Measured properties

- TbMo6Se8: magnetic order (measured) antiferromagnetic
- FePS3 (Ising-type, bulk to monolayer): magnetic order (measured) antiferromagnetic
- Cs3CoCl5 (tetragonal): magnetic order (measured) antiferromagnetic
- ErNi2B2C (moments antiferromagnetic within ab-layers): magnetic order (measured) antiferromagnetic
- La0.38Eu0.29Ca0.33MnO3 (Pnma, polycrystal, orthorhombic Pbnm): magnetic order (measured) antiferromagnetic
- MnBi2Te4 (ferromagnetic layers coupled antiferromagnetically): magnetic order (measured) antiferromagnetic
- La0.88Sr0.12MnO3 (ferromagnetic insulating phase): magnetic order (measured) ferromagnetic
- FeRh (atomically ordered): magnetic order (measured) antiferromagnetic
- Rh2MnGe (Heusler): magnetic order (measured) ferromagnetic
- ErTiO3 (polycrystal): magnetic order (measured) ferrimagnetic
- GdPd: magnetic order (measured) ferromagnetic
- ZrFe1.96Al0.04 (Fd-3m, C15 (MgCu2 type)): magnetic order (measured) ferromagnetic
- UNi0.7Fe0.3AlH0.8: magnetic order (measured) ferromagnetic
- Pb(Co0.5W0.5)O3 (perovskite): magnetic order (measured) antiferromagnetic
- PrCu2Si2: magnetic order (measured) antiferromagnetic
- Co2TaAl: magnetic order (measured) ferromagnetic
- SrMnO3 (4H layered hexagonal): magnetic order (measured) antiferromagnetic
- Ni3In0.95C (antiperovskite): magnetic order (measured) ferromagnetic
- ThCu3Mn4O12: magnetic order (measured) ferrimagnetic
- Ho0.84Th0.16 (P63/mmc, hcp, planar ferromagnet): magnetic order (measured) ferromagnetic
- Gd3Fe5O12 (garnet): magnetic order (measured) ferrimagnetic
- BaNi2(VO4)2: magnetic order (measured) antiferromagnetic
- FeCl3 (BiI3 type, helical spin arrangement): magnetic order (measured) antiferromagnetic
- Fe2O3 (R-3c, powder, hematite, below Morin transition; weakly ferromagnetic at room temperature, 77 K): magnetic order (measured) antiferromagnetic